Measured properties

- Ba0.5Sr0.5TiO3 (film, undoped, at zero bias field): static permittivity (measured) 1187
- ZnS (P63mc, α, wurtzite, in the basal plane): static permittivity (measured) 8.6
- Al2O3 (ceramic, at microwave frequency, about 10 GHz): static permittivity (measured) 9.5
- FeCr2O4 (chromite): static permittivity (measured) 15.5
- ZnO (at 100 kHz, along a, 298 K): static permittivity (measured) 8.4
- Bi4Ti3O12 (bulk value at 1 kHz, 298 K): static permittivity (measured) 150
- GaAs (F-43m, zincblende): static permittivity (measured) 13
- Ba0.9Bi0.1Ni0.05Sn0.05Ti0.9O3 (ceramic): static permittivity (measured) 1835
- SiO2 (amorphous, fused silica, microwave frequencies): static permittivity (measured) 3.78
- Pb(Mn0.3333Sb0.6667)0.05(Zr0.52Ti0.48)0.95O3 (ceramic, 3 mol% ZnO added, poled, constant stress, sintered at 1000 C): static permittivity (measured) 997
- Ba2La2TiNb2O12 (ceramic, at 6.9 GHz): static permittivity (measured) 44.2
- La0.5Na0.5TiO3 (ceramic, at microwave (GHz) frequency): static permittivity (measured) 122
- La2Ti2O7 (ceramic, at 7.8 GHz): static permittivity (measured) 47
- S (orthorhombic, at 170 Hz, along c): static permittivity (measured) 4.66
- Ba2Ti9O20 (ceramic, microwave, 2-5 GHz): static permittivity (measured) 39
- Be3Al2Si6O18 (beryl, radio frequencies, natural mineral, along c): static permittivity (measured) 6.18
- AgGaSe2 (along c): static permittivity (measured) 10.48
- SiC (P63mc, 4H, in the basal plane, 298 K): static permittivity (measured) 9.76
- Ca(Ho0.5Nb0.5)O3 (ceramic, microwave dielectric ceramic): static permittivity (measured) 23
- Ca3Sr2Ta2TiO12 (ceramic, at 3.5 GHz): static permittivity (measured) 42
- Ca5Ta2Ti0.6Hf0.4O12 (ceramic, at microwave frequencies): static permittivity (measured) 34
- Al2O3 (sapphire, in the basal plane): static permittivity (measured) 9.34
- BeO (at 10 GHz, 298 K): static permittivity (measured) 6.4
- Ca(Li0.3333Nb0.6667)0.5Ti0.5O3 (ceramic, microwave frequency): static permittivity (measured) 55.2